| formula | density [g/cm³], measured |
|---|---|
| Na2Al2Si3O10(H2O)2 (natrolite, specific gravity of natural mineral) | 2.25 |
| MnAlPO4(OH)2(H2O) (eosphorite, pure manganese end-member) | 3.05 |
| Al2O3 (α, theoretical density) | 3.97 |
| Sn (grey) | 5.85 |